Values from experiment

- Cd (300 K): elastic constant C66 (measured) 37.74 GPa
- In (extrapolated to 0 K, normal state, 0 K): elastic constant C66 (measured) 16.8 GPa
- Cd: elastic constant C66 (measured) 38 GPa
- NH4LiSO4 (285.15 K): elastic constant C66 (measured) 16 GPa
- CaMoO4: elastic constant C66 (measured) 46.07 GPa
- Ca3TaGa3Si2O14 (langasite type, 298 K): elastic constant C66 (measured) 44.2 GPa
- BiB3O6 (α, 298 K): elastic constant C66 (measured) 59 GPa
- Ti (P63/mmc, hcp): elastic constant C66 (measured) 35 GPa
- SiO2 (low-temperature quartz, constant electric field, 298 K): elastic constant C66 (measured) 40.5 GPa
- NbO2 (293 K): elastic constant C66 (measured) 57 GPa
- Hf (P63/mmc, hcp, contains 4.1 mass% Zr, 173 K): elastic constant C66 (measured) 55.1 GPa
- Na0.91Ca0.09Al1.09Si2.91O8 (plagioclase, twinned natural crystal, treated as monoclinic): elastic constant C66 (measured) 31.1 GPa